Laboratory data

Cu3Fe4(VO4)6 (lyonsite) by measurement -> unit cell a = 10.3 Å, b = 17.21 Å, c = 4.91 Å
O (α, low-temperature solid) by measurement -> unit cell a = 5.4 Å, b = 3.43 Å, c = 5.09 Å
ZnS (α, 300 K) by measurement -> unit cell a = 3.81 Å, c = 6.26 Å
Ba3(AsO4)2 (R-3m, trigonal) by measurement -> unit cell a = 5.75 Å, c = 21.18 Å
Li4Sn2Se6(H2O)14 (triclinic) by measurement -> unit cell a = 7.26 Å, b = 9.59 Å, c = 10.5 Å
ZrPd2 (I4/mmm, MoSi2 type) by measurement -> unit cell a = 3.41 Å
BaAl2Si2O8 (celsian) by measurement -> unit cell a = 8.64 Å, b = 13.05 Å, c = 7.2 Å
Ac2S3 (bcc) by measurement -> unit cell a = 8.97 Å
CsZnGdTe3 (orthorhombic, 153 K) by measurement -> unit cell a = 4.42 Å, b = 16.71 Å, c = 11.7 Å
Ni3Sn4 (powder, Ni3Sn4 type) by measurement -> unit cell b = 4.08 Å
RbPb2Br5 (K3_1 type) by measurement -> unit cell a = 8.43 Å, c = 14.5 Å
SmAlO3 (perovskite, cubic or pseudocubic cell) by measurement -> unit cell a = 3.73 Å
(SbS)1.195NbS2 (powder, misfit layer, monolayer (Q,H), Q (SbS) subcell of misfit structure) by measurement -> unit cell a = 5.56 Å, b = 5.69 Å, c = 22.83 Å
LaF3 (P63/mmc, tysonite, hexagonal) by measurement -> unit cell a = 4.15 Å, c = 7.35 Å
YbB6 (Pm-3m, CaB6 type, 300 K) by measurement -> unit cell a = 4.15 Å
Cd0.492Mn0.508Se (P63mc, wurtzite, MnSe-rich solubility limit, annealed at 500 to 1100 C) by measurement -> unit cell a = 4.23 Å, c = 6.92 Å
K0.5Fe2F6 (hexagonal tungsten bronze type) by measurement -> unit cell a = 7.38 Å, c = 7.51 Å
MgSn(SO4)3 (rhombohedral) by measurement -> unit cell a = 8.28 Å, c = 22.6 Å
Cu3YSe3 (P-3, trigonal) by measurement -> unit cell a = 4.06 Å, c = 6.61 Å
Ba3SnBi6Se13 (monoclinic) by measurement -> unit cell a = 17.25 Å, b = 4.29 Å, c = 18.46 Å
Na2MnGe2Se6 (tetragonal) by measurement -> unit cell a = 7.77 Å, c = 19.08 Å
NaIO4 (I41/a, scheelite type) by measurement -> unit cell a = 5.34 Å, c = 11.95 Å
NaAl3(PO4)2F2(OH)2(H2O)2 (fluorowardite, tetragonal) by measurement -> unit cell a = 7.08 Å, c = 19.23 Å
Sc2S3 (Sc2S3 type, orthorhombic, 298 K) by measurement -> unit cell a = 10.41 Å, b = 7.38 Å, c = 22.05 Å
Li0.36La0.55TiO3 (powder, orthorhombic perovskite, Cmmm) by measurement -> unit cell a = 7.74 Å, b = 7.74 Å, c = 7.74 Å
Sb4S5Cl2 (orthorhombic) by measurement -> unit cell a = 10.53 Å, b = 9.38 Å, c = 11.08 Å
MgGa0.8Fe1.2O4 (Fd-3m, polycrystal, spinel, slowly cooled) by measurement -> unit cell a = 8.32 Å
As2O3 (claudetite, monoclinic) by measurement -> unit cell b = 12.87 Å, c = 4.54 Å
FeS (P63/mmc, hexagonal) by measurement -> unit cell a = 3.45 Å, c = 5.88 Å
Na2CO3 (P63/mmc, α, 838 K) by measurement -> unit cell a = 5.21 Å, c = 6.58 Å
Ni3Sn4 (Ni3Sn4 type) by measurement -> unit cell a = 12.24 Å, b = 4.05 Å, c = 5.23 Å
KInSn2S6 (trigonal) by measurement -> unit cell a = 3.69 Å, c = 23.47 Å